Values from experiment

| composition | density [g/cm³], lab-measured |
|---|---|
| CdGaInS4 (hexagonal, X-ray density) | 4.19 |
| AuBr (tetragonal) | 7.955 |
| CoAsS (cobaltite, from specific gravity) | 6.33 |
| ZnO | 5.664 |
| ThTe3 (monoclinic) | 7.44 |
| PmCl3 (hexagonal, 298 K) | 4.19 |
| RbMnF3 (perovskite) | 4.32 |
| BaZn0.5W0.5O3 (perovskite, from unit-cell volume) | 7.699 |
| Ca3Al6Si12O36(H2O)18 (R-3m, levyne) | 2.1 |
| U0.96Pu0.04O2 (Fm-3m, fluorite, theoretical density) | 10.98 |
| Mo2B5 (rhombohedral) | 7.48 |
| BaAl2(CO3)2(OH)4(H2O)3 (hydrodresserite, measured specific gravity) | 2.8 |
| Cr3C2 (Pnma, D5_10, calculated from X-ray cell) | 6.659 |
| Fe3O4 (Fd-3m, magnetite, observed specific gravity) | 5.175 |
| BaCO3 (witherite, printed as specific gravity) | 4.3 |
| Ca2Al2O5(H2O)8 (β, printed as relative density) | 1.97 |
| Cu (specific gravity relative to water at 4 C) | 8.96 |
| FeSO4(H2O)7 (melanterite) | 1.898 |
| Pu (293 K) | 19.84 |
| W0.752Re0.248 | 19.65 |
| FeSbO4 (P42/mnm, powder, rutile) | 6 |
| SrPbO3 (perovskite, from unit-cell volume) | 7.828 |
| Eu5Sn3S12 (orthorhombic, directly measured) | 5.28 |
| NaCl (halite) | 2.2 |
| GdBe13 | 3.363 |
| Pu (isotope Pu-239) | 19.7 |
| CoMnSn (P63/mmc, powder, Ni2In type, X-ray density, 295 K) | 9.17 |
| Sb (rhombohedral, 293 K) | 6.7 |
| Er (298 K) | 9.07 |
| CaAl2Si2O8 (anorthite, specific gravity of natural mineral) | 2.76 |
| (NaAlSiO4)6(SiO2)1.08(Na2O)0.57(H2O)4.05 (P3, powder, cancrinite, X-ray density) | 2.34 |
| K2SO4 (Pnma, β, X-ray density) | 2.679 |